Measured properties

| composition | unit cell, experimental |
|---|---|
| CsZnPO4 (form III, 298 K) | a = 18.33 Å, b = 5.45 Å, c = 9.25 Å |
| LaRuSn3 | a = 9.77 Å |
| Mg24Tm5 (I-43m, αMn type) | a = 11.21 Å |
| PdF2 (high-pressure cubic) | a = 5.32 Å |
| HgIn2Te4 (I-4, defect chalcopyrite, 298 K) | a = 6.17 Å, c = 12.3 Å |
| ErOF (R-3m, rhombohedral, hexagonal axes) | a = 3.78 Å, c = 18.81 Å |
| Ag3Ga (β, phase stable above 713 K) | a = 2.93 Å, c = 4.75 Å |
| Li1.25Cr0.25Ti1.5O4 (spinel) | a = 8.34 Å |
| MoB2 (hexagonal) | a = 3 Å, c = 3.1 Å |
| Hg (α (rhombohedral), hexagonal axes, 5 K) | c = 6.66 Å |
| ZnSe (P63mc, wurtzite) | a = 3.98 Å, c = 6.53 Å |
| ScVSe2O8 (α, P21/n setting) | a = 8.96 Å, b = 5.13 Å, c = 14.48 Å |